Measured properties

| compound | density [g/cm³], measured |
|---|---|
| RuS2 (laurite) | 6.43 |
| Tb2S3 | 6.35 |